{"formula": "FeAl2O4 (Fd-3m, spinel)", "source": "experimental", "unit cell": "a = 8.15 Å"}
{"formula": "Cd2Sb6S11", "source": "experimental", "unit cell": "a = 3.92 Å, b = 9.6 Å, c = 12.5 Å"}
{"formula": "Zr0.85Y0.3O2.15 (stabilised with 15% Y2O3, taken as mol%)", "source": "experimental", "unit cell": "a = 5.15 Å"}
{"formula": "IF5 (monoclinic)", "source": "experimental", "unit cell": "a = 15.16 Å, b = 6.86 Å, c = 18.2 Å"}